In the laboratory, Mg(OH)2 (brucite, along c, 298 K) shows a linear thermal expansion coefficient of 44.8 10⁻⁶/K.
According to lab measurements, Al2O3 (ceramic, 99.5% pure alumina, 313 to 673 K) has a linear thermal expansion coefficient of 6.8 10⁻⁶/K.
According to lab measurements, ZrSiO4 (ceramic, zircon, mean) has a linear thermal expansion coefficient of 4 10⁻⁶/K.
In the laboratory, B4C (ceramic, hot-pressed, 293 to 1273 K) shows a linear thermal expansion coefficient of 5.6 10⁻⁶/K.